Measured properties

Measurements on Fe2O3 (γ, defect spinel, 4.2 K) yield a saturation moment per atom of 0.472 μB.
Measurements on Gd2Fe14B (4.2 K) yield a saturation moment per atom of 0.953 μB.
Measurements on GdNi2 (cubic, low temperature) yield a saturation moment per atom of 2.37 μB.
By experiment, one obtains for UGe2 a saturation moment per atom of 0.467 μB.
Measurements on Pr2Fe14BH5 (powder, extrapolated to 1/H = 0, 295 K) yield a saturation moment per atom of 1.54 μB.
By experiment, one obtains for Mn0.5Fe2.5O4 (Fd-3m, spinel) a saturation moment per atom of 0.643 μB.
Measurements on TbCuAl (Fe2P type, printed per rare-earth atom) yield a saturation moment per atom of 2.47 μB.
By experiment, one obtains for Pr2Fe14BH5 (77 K) a saturation moment per atom of 1.66 μB.